composition	monoclinic angle β (measured) [°]
Pb4FeSb6S14 (jamesonite, monoclinic, short axis is a, 298 K)	91.8
CaTi0.05Sn0.95SiO5 (malayaite, 298 K)	113.3
Fe3(SO4)4(H2O)22 (bilinite)	100.18
NbS2Cl2 (NbS2Cl2 type, monoclinic, C2/m cell)	111.07
H2S2O7	109.2
RbMnF4 (monoclinic, 298 K)	90.83
MoO2 (monoclinic, distorted rutile type)	119.6
SrGa2O4 (β)	93.9